Reported measurements

## La0.67Ba0.22Sr0.11Mn0.8Fe0.2O3 (Pnma, powder, orthorhombic perovskite, shortest of three distances, mixed Mn/Fe site, for Mn-O, 298 K)
Measured results
bond length: 1.9 Å

## ReO3 (Pm-3m, ReO3 type, for Re-O)
Measured results
bond length: 1.9 Å